Laboratory data

Task: give the experimental result for Sc (P63/mmc, polycrystal, hcp, recommended average, 300 K).
Answer: thermal conductivity 16 W/(m K)

Q: What thermal conductivity has been measured for W (500 K)?
A: 145.9 W/(m K).

Q: What thermal conductivity has been measured for Fe (RRR 300, smoothed fit to measured data, 1000 K)?
A: 33 W/(m K).

Q: What thermal conductivity has been measured for Al69.7Ni20.3Co10 (decagonal quasicrystal, in the basal plane, 298 K)?
A: 5 W/(m K).

Q: What thermal conductivity has been measured for SrO (1000 K)?
A: 5.5 W/(m K).

Task: give the experimental result for Al22.667O28N4 (nominal composition, x typically 1, 300 K).
Answer: thermal conductivity 12.6 W/(m K)

Q: What thermal conductivity has been measured for Yb0.18Sc1.82O3 (ceramic, 88 K)?
A: 7 W/(m K).

Q: What thermal conductivity has been measured for Al2O3 (insulating substrate plate)?
A: 32 W/(m K).

Q: What thermal conductivity has been measured for Al (solid at the melting point, 933 K)?
A: 211 W/(m K).

Q: What thermal conductivity has been measured for V (bcc, 293 K)?
A: 30.98 W/(m K).

Q: What thermal conductivity has been measured for CaCO3 (calcite, mineral cement in sandstone, 373 K)?
A: 2.7 W/(m K).

Q: What thermal conductivity has been measured for Nd2S3 (α, approximate, 100 K)?
A: 2.9 W/(m K).